According to lab measurements, Ag (2 at% solute in source alloy, for Cu, 1033 K) has a diffusion coefficient of 3.6e-10 cm²/s.
In the laboratory, Fe (fcc, for C, 1273 K) shows a diffusion coefficient of 3e-07 cm²/s.
According to lab measurements, Li22Si5 (chemical diffusion coefficient (not self-diffusion), maximum within phase's composition range, for Li, 688 K) has a diffusion coefficient of 7.2e-05 cm²/s.
According to lab measurements, Al (at 0.95 of melting temperature, for Al) has a diffusion coefficient of 6.8e-09 cm²/s.